Values from experiment

As measured, La0.1Ba0.9TiO3 (Pm-3m, powder, cubic perovskite) is found to have a unit cell of a = 3.985 Å.
V4C3 (cubic) was studied experimentally, and its unit cell equals a = 4.16 Å.
Ta was studied experimentally, and its unit cell equals a = 3.3 Å.
Sn2P2S6 (monoclinic, second modification) was studied experimentally, and its unit cell equals c = 11.313 Å.
As measured, Lu (P63/mmc, hcp, 293 K) is found to have a unit cell of a = 3.516 Å, c = 5.57 Å.
Th0.28Y0.30WO4 (cubic) was studied experimentally, and its unit cell equals a = 7.073 Å.
As measured, PtS (P42/mmc, tetragonal, B17) is found to have a unit cell of a = 3.469 Å, c = 6.109 Å.
EuBa2Cu3O7 (nominal O7) was studied experimentally, and its unit cell equals b = 3.879 Å.
(NH4)2Mg(H2O)6(SO4)2 (boussingaultite) was studied experimentally, and its unit cell equals a = 9.316 Å, b = 12.596 Å, c = 6.198 Å.
As measured, YB2 (P6/mmm, C32) is found to have a unit cell of c = 3.842 Å.
H (α, hP2, 4.2 K) was studied experimentally, and its unit cell equals a = 3.771 Å, c = 6.152 Å.
Ti2Fe (cubic) was studied experimentally, and its unit cell equals a = 11.305 Å.
As measured, Ga1.08Bi1.8Fe0.12SbO7 (Fd-3m, pyrochlore) is found to have a unit cell of a = 10.397 Å.
CoAsS (cobaltite) was studied experimentally, and its unit cell equals a = 5.582 Å, b = 5.582 Å, c = 5.582 Å.
Zr0.8007Yb0.1993O1.90035 (Fm-3m, fluorite) was studied experimentally, and its unit cell equals a = 5.134 Å.
Ti4O7 (γ, triclinic cell, 298 K) was studied experimentally, and its unit cell equals b = 7.125 Å.
As measured, SrUF6 (LaF3 type, prepared from aqueous solution) is found to have a unit cell of a = 7.124 Å, c = 7.271 Å.
PaO2 (Fm-3m, fluorite structure) was studied experimentally, and its unit cell equals a = 5.52 Å.
As measured, ZrS2 (P-3m1, CdI2 type) is found to have a unit cell of c = 5.813 Å.
CuHo3.33Pb1.5S7 (monoclinic) was studied experimentally, and its unit cell equals a = 13.047 Å, b = 3.946 Å, c = 12.09 Å.
Y0.9Tm0.1Se (Fm-3m, rock-salt) was studied experimentally, and its unit cell equals a = 5.716 Å.
DyCo12B6 (R-3m, SrNi12B6 type, 298 K) was studied experimentally, and its unit cell equals a = 9.455 Å.
As measured, Na5Yb9F32 (orthorhombic) is found to have a unit cell of a = 5.48 Å, b = 38.75 Å, c = 7.75 Å.
As measured, Al4CoZr (hexagonal) is found to have a unit cell of a = 7.26 Å, c = 9.09 Å.